Values from experiment

By experiment, one obtains for Zr0.97Y0.06O2.03 (ceramic, tetragonal, 100 N load, Y-TZP with 3 mol% Y2O3, first material, 298 K) a Vickers hardness of 13 GPa. By experiment, one obtains for C (diamond) a Vickers hardness of 115 GPa. By experiment, one obtains for Rh (99.6% pure, vacuum annealed 1.5 h at 1600 C, 1073 K) a Vickers hardness of 0.68 GPa. Measurements on GaP ((111) face, unimplanted, Te-doped n-type, 20 g load, 298 K) yield a Vickers hardness of 7.6 GPa. Measurements on (Fe0.75B0.15Si0.1)96Nb4 (amorphous) yield a Vickers hardness of 11 GPa. Measurements on Al2O3 (ceramic) yield a Vickers hardness of 18 GPa. Measurements on Si (298 K) yield a Vickers hardness of 6.9 GPa. By experiment, one obtains for Si3N4 (ceramic, hot-pressed at 1600 C, mostly α with some β, glassy phase, load over projected area) a Vickers hardness of 21 GPa. By experiment, one obtains for Ni3B a Vickers hardness of 11 GPa. Measurements on Al2O3 (ceramic, sintered, 99.7% pure) yield a Vickers hardness of 26 GPa. Measurements on SiC (ceramic, HV1, major grains in reaction-bonded SiC) yield a Vickers hardness of 24 GPa. By experiment, one obtains for Al2O3 (ceramic, HV10, grain size 0.56 um, ground surface) a Vickers hardness of 22 GPa. By experiment, one obtains for BN (cubic) a Vickers hardness of 63 GPa. Measurements on Nb3Sn (Pm-3n, A15) yield a Vickers hardness of 4.5 GPa. By experiment, one obtains for C (diamond) a Vickers hardness of 88 GPa. By experiment, one obtains for Al2O3 (ceramic, 99.98% alumina, specific gravity 3.95) a Vickers hardness of 21 GPa. By experiment, one obtains for LaB6 (polycrystal, approximate, load 0.196 to 0.392 N) a Vickers hardness of 36 GPa. By experiment, one obtains for (ZrO2)0.98(Y2O3)0.02 (ceramic, pulsed current sintered 1500 C 1 min, 99.1% dense, minor Al2O3) a Vickers hardness of 12 GPa. Measurements on Be (P63/mmc, hcp) yield a Vickers hardness of 1.7 GPa. By experiment, one obtains for B4.55C (polycrystal, rhombohedral, load 50 gf, dwell 15 s) a Vickers hardness of 39 GPa. By experiment, one obtains for Al2O3 (ceramic, >99.7% pure, no MgO, recrystallised, density 3.6-3.89 g/cm3) a Vickers hardness of 16 GPa. By experiment, one obtains for ZrO2 (ceramic, typical engineering ceramic) a Vickers hardness of 12 GPa. By experiment, one obtains for NbC (Fm-3m, NaCl type) a Vickers hardness of 20 GPa. Measurements on ZrSi2 yield a Vickers hardness of 9.4 GPa.